composition & method & elastic constant C14 [GPa] \\
\hline
SiO2 (quartz, trigonal, 298 K) & experiment & -18 \\